Laboratory data

[lab-measured] Fe2O3: band gap = 2.2 eV
[lab-measured] AlN (298 K): band gap = 6.26 eV
[lab-measured] Cu2ZnSiS4 (α, approximate value): band gap = 3.0 eV
[lab-measured] CuInTe2 (I-42d, chalcopyrite): band gap = 1.05 eV
[lab-measured] Ba2.62Pb1.38Sb4S10 (monoclinic): band gap = 1.64 eV
[lab-measured] InSb (direct): band gap = 0.19 eV
[lab-measured] AgBr (Fm-3m, NaCl structure, indirect, at low temperature): band gap = 2.68 eV
[lab-measured] CdS (film, approximate value, polycrystalline film, 300 K): band gap = 2.4 eV
[lab-measured] InS (orthorhombic): band gap = 1.9 eV
[lab-measured] TiO2 (Pbca, brookite, approximate): band gap = 3.2 eV
[lab-measured] ZrI2 (β (WTe2 type), approximate, electrical): band gap = 0.1 eV
[lab-measured] CrSi2 (hexagonal, indirect, optical measurements): band gap = 0.35 eV